In the laboratory, V2O3 (R-3c, corundum, shortest V-V distance perpendicular to c, for V-V, in the basal plane) shows a bond length of 2.88 Å.
According to lab measurements, Cu3AsS4 (Pmn21, enargite, shortest of the As-S distances, for As-S) has a bond length of 2.162 Å.
In the laboratory, ZnS (for Zn-S) shows a bond length of 2.35 Å.
According to lab measurements, NiF2 (rutile type, the other two bonds of the octahedron, for Ni-F) has a bond length of 1.981 Å.
According to lab measurements, YbAgPb (hP9-YbAgPb type, Yb between adjacent puckered layers, for Yb-Pb) has a bond length of 3.275 Å.
According to lab measurements, Mn2O3 (Pbca, orthorhombically distorted bixbyite, average around Mn(2) site, for Mn-O) has a bond length of 2.002 Å.
According to lab measurements, Ni(NO2)2(NH3)4 (shorter of two N-O bonds, for N-O) has a bond length of 1.24 Å.
According to lab measurements, RbGe2In0.5As3.5 (Ge(1)/In(1)-As(2), metal site half Ge half In, for Ge-As) has a bond length of 2.483 Å.